Values from experiment

compound & method & Curie temperature [K] \\
\hline
La0.7Ca0.3MnO3 (at 1610 Oe) & experiment & 200 \\
Co2TiGa & experiment & 130 \\
La0.7Sr0.3MnO3 & experiment & 350 \\
Gd1.3Ce0.7Fe17 (R-3m, rhombohedral Th2Zn17 type) & experiment & 293 \\